Task: give the experimental result for Ca2B6O11(H2O)5 (along b, 203 K).
Answer: spontaneous polarisation 0.65 μC/cm²

Q: What spontaneous polarisation has been measured for YMnO3?
A: 6 μC/cm².

Task: give the experimental result for Ba1.3Sr3.7Nb10O30 (tungsten bronze type).
Answer: spontaneous polarisation 32 μC/cm²

Q: What spontaneous polarisation has been measured for KNbO3?
A: 37 μC/cm².